{"formula": "Ca5Si6O16(OH)2 (tobermorite 9 Å (riversideite), C-centred true cell, disordered layer stacking)", "source": "measured", "unit cell": "a = 11.16 Å, b = 7.32 Å, c = 18.7 Å"}
{"formula": "LiGe (I41/a)", "source": "measured", "unit cell": "a = 9.75 Å, c = 5.78 Å"}
{"formula": "VO2 (P42/mnm, rutile, 360 K)", "source": "measured", "unit cell": "a = 4.554 Å, c = 2.85 Å"}
{"formula": "NH3OHClO4 (orthorhombic)", "source": "measured", "unit cell": "a = 7.52 Å, b = 7.14 Å, c = 15.99 Å"}
{"formula": "La0.67Ba0.33MnO3 (pseudocubic perovskite cell, bulk)", "source": "measured", "unit cell": "a = 3.897 Å"}
{"formula": "Na4CoO4 (triclinic)", "source": "measured", "unit cell": "a = 8.65 Å, b = 5.7 Å, c = 6.4 Å"}
{"formula": "Ni10P3Sn (Ni10P3Sn type, annealed at 850 °C, in Ni-P-Sn multiphase sample)", "source": "measured", "unit cell": "a = 7.666 Å"}
{"formula": "PrBaCoCuO5 (P4/mmm, polycrystal, tetragonal double perovskite, oxygen content 5+delta)", "source": "measured", "unit cell": "a = 3.917 Å, b = 3.917 Å, c = 7.706 Å"}
{"formula": "Sr0.5Ca0.5CuO2 (film, tetragonal, epitaxial on SrTiO3(001), grown at 700 °C)", "source": "measured", "unit cell": "c = 3.32 Å"}
{"formula": "Zr0.9187Y0.1626O2.0813 (cubic, 8.13 mol% Y2O3)", "source": "measured", "unit cell": "a = 5.132 Å"}
{"formula": "(La0.7Sr0.3)0.9Co0.3Mn0.7O3 (powder, rhombohedral perovskite, hexagonal axes, oxygen content 3-delta)", "source": "measured", "unit cell": "a = 5.431 Å, c = 13.27 Å"}
{"formula": "Ti2AlN (211 MAX phase)", "source": "measured", "unit cell": "a = 2.99 Å, c = 13.61 Å"}
{"formula": "Cu2HgSnTe4 (tetragonal)", "source": "measured", "unit cell": "a = 6.162 Å"}
{"formula": "Os (P63/mmc, hcp)", "source": "measured", "unit cell": "a = 2.736 Å, c = 4.319 Å"}
{"formula": "TiN (Fm-3m, film, NaCl type, stoichiometric PVD film under compressive stress)", "source": "measured", "unit cell": "a = 4.25 Å"}
{"formula": "Ho2Ni3Al7 (hexagonal)", "source": "measured", "unit cell": "a = 17.8 Å, c = 3.974 Å"}